By experiment, one obtains for Sb2O4 (at 589 nm, cervantite, single value listed) a refractive index of 2.
Measurements on RbSiAlO4 (at 589 nm, in the basal plane) yield a refractive index of 1.53.
By experiment, one obtains for Ca3(SiO3)2(OH)2(H2O)2 (Cc, at 589 nm, afwillite, middle principal value) a refractive index of 1.62.
Measurements on K2S2O6 (at 589 nm, in the basal plane) yield a refractive index of 1.455.
By experiment, one obtains for CuCN (at 589 nm, greatest principal value) a refractive index of 2.07.
Measurements on Be3Al2Si6O18 (at 589 nm, beryl, flux-grown synthetic emerald, along c) yield a refractive index of 1.56.
By experiment, one obtains for NaCaB5O6(OH)6(H2O)5 (P-1, at 589 nm, ulexite, least principal value) a refractive index of 1.491.
Measurements on MoS2 (at 589.3 nm, molybdenite) yield a refractive index of 4.7.